Laboratory data

Experiments find that Y1.88Lu0.2Ca0.92Ge0.92Fe4.08O12 (Ia-3d, film, garnet, LPE epitaxial film on {111} Gd3Ga5O12) has a saturation magnetisation of 0.0171 T. Experiments find that Fe40Ni40B20 (amorphous, film, sputtered, spontaneous value extrapolated from high field) has a saturation magnetisation of 1.05 T. Experiment gives HfO2 (film, approximate (almost 30), undoped 220 nm laser-deposited film, attributed to oxygen vacancies or defects, 300 K) a saturation magnetisation of 0.0377 T. Experiments find that Yb2Co17 (P63/mmc, Th2Ni17 type, 298 K) has a saturation magnetisation of 1.35 T. Experiment gives Ni50Fe50 (nominal composition, typical value) a saturation magnetisation of 1.6 T. Experiment gives Fe0.229Ni0.771 (nominal 78 wt% Ni, annealed) a saturation magnetisation of 1.07 T. Experiments find that Gd2.34Tb0.66Fe5O12 (garnet, 298 K) has a saturation magnetisation of 0.0137 T. Experiments find that Lu2Co17 (298 K) has a saturation magnetisation of 1.27 T. Experiments find that CoFe2O4 (Fd-3m, inverse spinel, 0 K) has a saturation magnetisation of 0.597 T. Experiment gives FePt (P4/mmm, L1_0, 298 K) a saturation magnetisation of 1.43 T. Experiments find that Fe0.5Ni0.5 (nominal 50%Fe-50%Ni, 300 K) has a saturation magnetisation of 1.6 T. Experiments find that CoFe2O4 (Fd-3m, spinel, 273 K) has a saturation magnetisation of 0.597 T. Experiments find that Ni (saturation polarisation) has a saturation magnetisation of 0.64 T. Experiments find that Y2.55Gd0.45Fe3.9Ga1.1O12 (Ia-3d, film, garnet, 298 K) has a saturation magnetisation of 0.0132 T. Experiments find that SrFe12O19 (P63/mmc, M-type (magnetoplumbite)) has a saturation magnetisation of 0.477 T. Experiments find that Ba2Co2Fe12O22 (77 K) has a saturation magnetisation of 0.264 T.